- Fe80P13C7 (amorphous): Curie temperature (lab-measured) 586 K
- Fe90Zr10 (amorphous, melt-spun ribbon, approximate value): Curie temperature (lab-measured) 240 K
- NpAs2 (P4/nmm, ZrSiS type, transition from antiferromagnetic state): Curie temperature (lab-measured) 18 K
- Fe3C (Pnma, cementite, approximate value): Curie temperature (lab-measured) 490 K